compound, source, electron mass [m_e]
"PbS (conductivity mass, band edge, from mt and ml, 4 K)", experimental, 0.087
"Hg0.8025Cd0.1975Te (5.9e+15 carriers per cm³, n-type, degenerate, at the Fermi level, 4.2 K)", experimental, 0.0083
"GaAs (band edge, consensus of experiments, 300 K)", experimental, 0.063
InTe, experimental, 0.09
"KTaO3 (Pm-3m, perovskite, density-of-states)", experimental, 0.8
"Eu8Ga16Ge30 (I-43m, α, type VIII clathrate, n-type, deduced from transport)", experimental, 1.5
"GaAs (F-43m, zincblende, 300 K)", experimental, 0.063
"Ge (Fd-3m, diamond, longitudinal, 120 K)", experimental, 1.59
"GaSe (direct-gap conduction band minimum, along c)", experimental, 0.3
"ZnSe (cubic, rigid-lattice mass, corrected for polaron effect)", experimental, 0.13
"GaAs (zone-centre band edge, estimated for 0 K, 0 K)", experimental, 0.066
"Si (density-of-states, six or four valleys included, derived from longitudinal and transverse masses)", experimental, 1.062